Reported measurements

[lab-measured] Fe (373 K): thermal conductivity = 72 W/(m K)
[lab-measured] Al2O3 (ceramic, 99.9% pure sintered body): thermal conductivity = 37 W/(m K)
[lab-measured] TiO2 (at theoretical density, 373 K): thermal conductivity = 6.5 W/(m K)
[lab-measured] Al (EC grade, 99.45% pure, 298 K): thermal conductivity = 238 W/(m K)
[lab-measured] B4C (ceramic, 773 K): thermal conductivity = 15 W/(m K)
[lab-measured] Mg2Si (300 K): thermal conductivity = 7.8 W/(m K)
[lab-measured] As2S3 (amorphous, 330 K): thermal conductivity = 0.22 W/(m K)
[lab-measured] C (graphite, pyrolytic graphite, approximate value, in the basal plane, 298 K): thermal conductivity = 2000 W/(m K)